formula & method & bond length [Å] \\
\hline
MnP4 (C2/c, monoclinic, eight-layer stacking variant, average, for P-P) & experiment & 2.2 \\
Li4Zn1.5SbO6 (C2/m, powder, for Sb-O) & experiment & 2 \\
VCl3(H2O)6 (P21/c, for V-Cl) & experiment & 2.4 \\
K2(UO2)2(V2O8) (anhydrous carnotite, shortest bond, in uranyl group, for U-O) & experiment & 1.8 \\
NaV2(PO4)3 (R-3c, NASICON, rhombohedral, three shorter bonds of distorted VO6, for V-O) & experiment & 1.9 \\
H3PO4 (shorter of the listed distances for this pair, for P-O) & experiment & 1.5 \\
CsF (six-coordinate structure, for Cs-F) & experiment & 3 \\
ZnS (P63mc, wurtzite, for Zn-S) & experiment & 2.4 \\
CsBr3 (shorter bond of asymmetric Br3- anion, for Br-Br) & experiment & 2.4 \\
As2Te3 (amorphous, for As-Te) & experiment & 2.6 \\
GaSb (zincblende, for Ga-Sb, 298 K) & experiment & 2.6 \\
Na8(AlSiO4)6(BH4)2 (P-43n, powder, sodalite, for Na-O) & experiment & 2.3 \\
YBa2Cu3O6.35 (P4/mmm, tetragonal, Y-O(3) bond, for Y-O) & experiment & 2.4 \\
Y0.9Ca0.1Ba2Cu3O6.96 (polycrystal, in-plane Cu(2)-O(2) distance, for Cu-O) & experiment & 1.9 \\
KAl3Si3O11 (dehydroxylated muscovite, mean of inner K-O distances, 900 C data, for K-O) & experiment & 3 \\
YBa2Cu3O7 (Pmmm, orthorhombic, rare earth to O(3) bond, for Y-O) & experiment & 2.4 \\